Reported measurements

In the laboratory, CuGaSe2 (I-42d, chalcopyrite, along a, 300 to 670 K) shows a linear thermal expansion coefficient of 13.1 10⁻⁶/K.

In the laboratory, W (1673 to 2473 K) shows a linear thermal expansion coefficient of 7 10⁻⁶/K.

According to lab measurements, ZrO2 (P21/c, baddeleyite) has a linear thermal expansion coefficient of 7.56 10⁻⁶/K.

In the laboratory, CdTe (300 K) shows a linear thermal expansion coefficient of 4.9 10⁻⁶/K.

According to lab measurements, S (orthorhombic, along c, 298 K) has a linear thermal expansion coefficient of 21.44 10⁻⁶/K.

In the laboratory, Cu (linear term of fitted expansion polynomial, at 0 C, 273 K) shows a linear thermal expansion coefficient of 16.733 10⁻⁶/K.

According to lab measurements, ZnAl2O4 (gahnite, 298 K) has a linear thermal expansion coefficient of 5.9 10⁻⁶/K.

According to lab measurements, SiO2 (amorphous, quartz glass) has a linear thermal expansion coefficient of 0.57 10⁻⁶/K.